Laboratory data

[measured] W ((110) face): work function = 5.27 eV
[measured] Mg (approximate): work function = 3.7 eV
[measured] ZrO2 (apparent (Richardson) work function, above 1700 K): work function = 3.12 eV
[measured] BaSe (effective work function, 1043 to 1373 K): work function = 2.07 eV
[measured] Cd (approximate, surface state affects value): work function = 4.04 eV
[measured] ThO2 (thermionic cathode material): work function = 2.6 eV
[measured] Ta (film, capacitor top electrode): work function = 4.25 eV
[measured] CeB6: work function = 2.59 eV
[measured] Fe (polycrystal, γ, high-temperature phase): work function = 4.68 eV
[measured] W ((111) face, from Richardson plot): work function = 4.39 eV
[measured] W (thermionic (Richardson) value): work function = 4.5 eV
[measured] Cd (film, film on tantalum): work function = 4.22 eV
[measured] W (polycrystal, clean wire): work function = 4.54 eV
[measured] CeB6 (cubic, effective thermionic (Richardson) work function): work function = 2.59 eV
[measured] Na (film, bcc, layer deposited on W(100)): work function = 2.3 eV
[measured] LaB6 (average work function, thermionic cathode, sintered or supported on carbon): work function = 2.66 eV
[measured] Ag (polycrystal): work function = 4.34 eV
[measured] Si ((110) face, clean reconstructed surface): work function = 4.7 eV
[measured] Si (photoelectric threshold of semiconductor, surface possibly not fully clean): work function = 4.8 eV
[measured] TiO2 (before formation of surface defects): work function = 5.5 eV
[measured] Ni (film, evaporated in ultra-high vacuum): work function = 5.1 eV
[measured] Yb2O3 (effective work function at T, 1850 K): work function = 3.3 eV
[measured] Rh (fcc): work function = 4.98 eV
[measured] La (hexagonal): work function = 3.3 eV